Measured properties

By experiment, one obtains for Ni (fcc) a shear modulus of 78.7 GPa.

Measurements on SiO2 (quartz, mean isotropic value) yield a shear modulus of 40 GPa.

By experiment, one obtains for Cu (polycrystal, isotropic commercial rod, printed as c44) a shear modulus of 46 GPa.

Measurements on Pb (polycrystal, rolled, average value) yield a shear modulus of 4.8 GPa.

Measurements on Al69Zr25Fe6 (Pm-3m, L1_2, 298 K) yield a shear modulus of 68 GPa.

By experiment, one obtains for Ti (P63/mmc, α hcp) a shear modulus of 43 GPa.

Measurements on Mn (complex cubic) yield a shear modulus of 77.6 GPa.

By experiment, one obtains for Zn (polycrystal, 293 K) a shear modulus of 37.2 GPa.

By experiment, one obtains for MgAl2O4 (polycrystal, cubic, isotropic average from single-crystal data, 293 K) a shear modulus of 107 GPa.

By experiment, one obtains for MgAl2O4 (spinel, Voigt-Reuss-Hill average, 298 K) a shear modulus of 108.5 GPa.

By experiment, one obtains for Zn a shear modulus of 37.3 GPa.

By experiment, one obtains for MgSiO3 (perovskite, isotropic aggregate value) a shear modulus of 184 GPa.

By experiment, one obtains for MgO (Fm-3m, periclase, Hill average from single-crystal moduli, 298 K) a shear modulus of 131.1 GPa.

By experiment, one obtains for W (treated as isotropic solid) a shear modulus of 160 GPa.

Measurements on Si (in (100) plane) yield a shear modulus of 80 GPa.

By experiment, one obtains for SiO2 (amorphous, fused quartz fibre, 298 K) a shear modulus of 31 GPa.

Measurements on Mn3Al2Si3O12 (Ia-3d, garnet, Hill average from single-crystal constants, 298 K) yield a shear modulus of 93.35 GPa.

By experiment, one obtains for RbMnF3 (Pm-3m, perovskite (cubic), Hill average from single-crystal constants, 295 K) a shear modulus of 34.1 GPa.

By experiment, one obtains for Ni (hard) a shear modulus of 83.9 GPa.

Measurements on Ti (polycrystal, 298 K) yield a shear modulus of 44.8 GPa.

By experiment, one obtains for Co (polycrystal, 298 K) a shear modulus of 77 GPa.

Measurements on Sn (polycrystal, β) yield a shear modulus of 20.4 GPa.

By experiment, one obtains for Ca3Al2(SiO4)3 (Ia-3d, grossular garnet, isotropic average, 1000 K) a shear modulus of 97.7 GPa.

By experiment, one obtains for KCl a shear modulus of 9.3 GPa.